Measured properties

## Ba3Fe26O41 (Z-type hexagonal ferrite)
Measured results
density: 5.33 g/cm³

## ThO2 (thorianite)
Measured results
density: 10 g/cm³

## Ta
Measured results
density: 16.76 g/cm³

## Na3AsO4(H2O)12 (trigonal)
Measured results
density: 1.759 g/cm³

## Ca3SiO5
Measured results
density: 3.16 g/cm³

## Al2BeO4 (chrysoberyl)
Measured results
density: 3.7 g/cm³

## CoCO3 (R-3c, calcite type)
Measured results
density: 4.13 g/cm³

## MnAs (powder, 293 K)
Measured results
density: 6.17 g/cm³

## (NH4)2Mg(SO4)2(H2O)6 (P21/c, boussingaultite)
Measured results
density: 1.722 g/cm³

## HgI2 (β (yellow, orthorhombic))
Measured results
density: 6.094 g/cm³

## Al2(SO4)3(H2O)18 (alunogenite, 290 K)
Measured results
density: 1.69 g/cm³

## Rb2SiF6
Measured results
density: 3.33 g/cm³

## Al2O3 (ceramic, Lucalox, 99.8% Al2O3, <0.2% voids)
Measured results
density: 3.98 g/cm³

## PmCl3(H2O)6
Measured results
density: 2.36 g/cm³

## Ti2AlC0.5N0.5 (211 MAX phase)
Measured results
density: 4.2 g/cm³

## BaTiO3
Measured results
density: 6.08 g/cm³